{"formula": "Ba2NaNb5O15", "source": "measured", "elastic constant C23 [GPa]": 52}
{"formula": "(NH4)2BeF4 (220 K)", "source": "measured", "elastic constant C23 [GPa]": 12}
{"formula": "Fe2SiO4 (fayalite (olivine), adiabatic, recommended from several dynamic techniques, 298 K)", "source": "measured", "elastic constant C23 [GPa]": 92}
{"formula": "Ga2O3 (β, 298 K)", "source": "measured", "elastic constant C23 [GPa]": 78}
{"formula": "NH4LiSO4 (295.15 K)", "source": "measured", "elastic constant C23 [GPa]": 23}
{"formula": "CaSO4 (anhydrite, 298 K)", "source": "measured", "elastic constant C23 [GPa]": 32}
{"formula": "MgSiO3 (perovskite)", "source": "measured", "elastic constant C23 [GPa]": 146}